Experimental results

- Gd2(MoO4)3 (orthorhombic, along c, 298 K): spontaneous polarisation (measured) 0.17 μC/cm²